Measured properties

TlAl11O17 (P63/mmc, beta alumina, from fit of conductivity times T, for Tl, 253 to 1073 K) was studied experimentally, and its activation energy of ionic conduction equals 8.2 kcal/mol. As measured, Zr(NaPO4)2(H2O)3 (α, hydrated, interlayer spacing 9.8 A, for Na) is found to have an activation energy of ionic conduction of 4.6 kcal/mol. As measured, Na2Ca2Si3O9 (polycrystal, devitrified glass, possible residual glass, for Na, 743 to 1173 K) is found to have an activation energy of ionic conduction of 26.2 kcal/mol. As measured, K2W4O13 (for K) is found to have an activation energy of ionic conduction of 3.9 kcal/mol. Zr0.85Yb0.3O2.15 (for O) was studied experimentally, and its activation energy of ionic conduction equals 26.1 kcal/mol. NaAl11O17 (P63/mmc, β-alumina, for Na, 123 to 1093 K) was studied experimentally, and its activation energy of ionic conduction equals 3.78 kcal/mol. LiAl11O17 (P63/mmc, beta alumina, for Li, 453 to 1073 K) was studied experimentally, and its activation energy of ionic conduction equals 8.41 kcal/mol. Zr0.85Yb0.3O2.15 (ZrO2 + 15 mol% Yb2O3, for O) was studied experimentally, and its activation energy of ionic conduction equals 26.1 kcal/mol. KAl11O17 (P63/mmc, β-alumina, for K, 203 to 1093 K) was studied experimentally, and its activation energy of ionic conduction equals 6.78 kcal/mol. As measured, NaAl11O17 (ceramic, beta-alumina, intragrain part, soda-rich with 6.2% Na2O, for Na, 300 to 573 K) is found to have an activation energy of ionic conduction of 3.88 kcal/mol. Ag1.85Hg0.4Te0.65I1.35 (for Ag) was studied experimentally, and its activation energy of ionic conduction equals 3.24 kcal/mol. Ag3SI (simple cubic, for Ag) was studied experimentally, and its activation energy of ionic conduction equals 3.3 kcal/mol.